Task: give the experimental result for Ga2O3 (film, thermally oxidized layer).
Answer: breakdown field 3.9 MV/cm

Task: give the experimental result for ZnO.
Answer: breakdown field 0.4 MV/cm

Task: give the experimental result for BeO (ceramic, ceramic of density 2.8 g/cm3).
Answer: breakdown field 0.15 MV/cm

Q: What breakdown field has been measured for MgO (film)?
A: 2.3 MV/cm.

Q: What breakdown field has been measured for SiO2 (amorphous, film, thermally grown oxide, approximate)?
A: 12 MV/cm.

Q: What breakdown field has been measured for SiC (F-43m, 3C, doping 1e17 cm-3, 300 K)?
A: 1.5 MV/cm.

Q: What breakdown field has been measured for SiO2 (amorphous, film, mean, rapid thermal oxide 1150 C 20 s, argon annealed 1100 C 60 s)?
A: 10 MV/cm.

Q: What breakdown field has been measured for TiO2 (film, sputtered, approximate)?
A: 3 MV/cm.

Q: What breakdown field has been measured for Al2SiO5 (ceramic)?
A: 0.059 MV/cm.

Q: What breakdown field has been measured for Ge?
A: 0.1 MV/cm.

Q: What breakdown field has been measured for Al2O3 (amorphous, film, RF magnetron sputtered)?
A: 4 MV/cm.

Task: give the experimental result for NaCl (at 1060 nm, optical breakdown, 30 ps Nd:YAG laser pulses).
Answer: breakdown field 7.3 MV/cm

Task: give the experimental result for SiO2 (amorphous, film, 12.5 nm gate oxide grown on bulk silicon).
Answer: breakdown field 12 MV/cm

Q: What breakdown field has been measured for SiC (F-43m, 3C, approximate)?
A: 1 MV/cm.

Task: give the experimental result for AlN (film, low-pressure MOCVD film on GaAs).
Answer: breakdown field 4 MV/cm

Task: give the experimental result for Al2O3 (film, grown by plasma oxidation).
Answer: breakdown field 2 MV/cm

Task: give the experimental result for NaBr.
Answer: breakdown field 0.81 MV/cm

Q: What breakdown field has been measured for RbCl (static (DC) field)?
A: 0.83 MV/cm.

Q: What breakdown field has been measured for Ga2O3 (film, dry thermal oxidation of GaN at 850 C, best reported)?
A: 3.9 MV/cm.

Q: What breakdown field has been measured for GaAs (n-type)?
A: 0.3 MV/cm.

Q: What breakdown field has been measured for TiO2 (film, wet anodized)?
A: 1 MV/cm.

Q: What breakdown field has been measured for RbBr (d.c., 298 K)?
A: 0.58 MV/cm.

Q: What breakdown field has been measured for Gd2O3 (film, approximate; epitaxial film grown at high temperature on GaN, leakage through dislocations)?
A: 0.1 MV/cm.

Q: What breakdown field has been measured for BaTiO3 (film, polycrystalline film on Si)?
A: 1 MV/cm.

Task: give the experimental result for Al2O3 (film, evaporated film, 1.5 um thick).
Answer: breakdown field 0.3 MV/cm

Q: What breakdown field has been measured for Si3N4 (amorphous, film, sputtered)?
A: 10 MV/cm.

Task: give the experimental result for SiC (P63mc, 6H, doping-dependent, in the basal plane, 298 K).
Answer: breakdown field 1.7 MV/cm

Task: give the experimental result for SiO2 (amorphous, film, PECVD film, 2000 A on Si, 3 at.% N).
Answer: breakdown field 10 MV/cm

Q: What breakdown field has been measured for Al2O3 (ceramic, 99.5% alumina, ac)?
A: 0.087 MV/cm.

Task: give the experimental result for Si3N4 (amorphous, film, RF sputtered film).
Answer: breakdown field 1 MV/cm

Task: give the experimental result for ZrO2 (film, 100 nm thick film, 298 K).
Answer: breakdown field 6 MV/cm

Q: What breakdown field has been measured for GaSb (maximum reported value, 300 K)?
A: 0.05 MV/cm.